Measured properties

[measured] GaAs (for the Si(Ga)-Si(As) pair, from fits to concentration-dependent profiles; Cr-doped GaAs, for Si, 1123 to 1323 K): diffusion prefactor D0 = 0.11 cm²/s
[measured] Ge (intrinsic, for Ge, 1039 to 1201 K): diffusion prefactor D0 = 7.8 cm²/s
[measured] Fe0.9205Al0.0795 (polycrystal, for Fe): diffusion prefactor D0 = 4.5 cm²/s
[measured] Fe (α, intragranular, 0.47% C, for C, 308 to 1073 K): diffusion prefactor D0 = 0.02 cm²/s